Reported measurements

| composition | electron mobility [cm²/(V s)], measured |
|---|---|
| Al0.85Ga0.15As (film, 8.3e+16 carriers per cm³, n-type, Sn-doped, LPE, Hall) | 112 |
| SiC (F-43m, 3C, lightly doped, 298 K) | 750 |
| SiC (F-43m, 3C, maximum, 300 K) | 900 |
| GaP0.15As0.85 (6e+17 carriers per cm³, epitaxial, n-type, Se, Te or Sn doped, 300 K) | 3000 |
| Ga0.969In0.031Sb (2.4e+17 carriers per cm³, 300 K) | 1000 |
| PbS (maximum value, Hall, 77 K) | 11000 |
| V2O3 (high-temperature metallic phase, metallic phase, n-type, 298 K) | 0.2 |
| PbS (halite, 298 K) | 800 |
| Mg2Sn0.9Ge0.1 (polycrystal, heavily Sb-doped n-type, Hall, 298 K) | 57 |
| Ga0.92Al0.08As (film, 1.2e+18 carriers per cm³, n-type, S-doped, as grown, Hall, 300 K) | 460 |
| ZnO (film, 3e+16 carriers per cm³, n-type, RF sputtered on glass, grain-boundary limited, 298 K) | 2 |
| In2O3 (film, 6e+20 carriers per cm³, Sn-doped (ITO), spray deposited, Hall) | 36 |
| ZnO (film, 1.1e+20 carriers per cm³, magnetron sputtered, substrate perpendicular to target) | 120 |
| KTaO3 (perovskite, 1273 K) | 0.5 |
| ZnTe (n-type, unilluminated) | 73 |
| ZnP2 (α, tetragonal) | 1800 |